Laboratory data

composition, source, resistivity [μΩ cm]
Ag (600 K), experimental, 3.58